{"formula": "Nb3Au (Pm-3n, A15)", "source": "measured", "unit cell": "a = 5.2 Å"}
{"formula": "Sr0.33Ca0.67Fe2As2 (I4/mmm, ThCr2Si2 type, 250 K)", "source": "measured", "unit cell": "a = 3.91 Å, c = 11.99 Å"}
{"formula": "Mn(HSO4)2", "source": "measured", "unit cell": "a = 5.51 Å, b = 8.4 Å, c = 8.23 Å"}
{"formula": "Tl2CrO4 (β-K2SO4 type)", "source": "measured", "unit cell": "a = 7.91 Å, b = 5.91 Å, c = 10.73 Å"}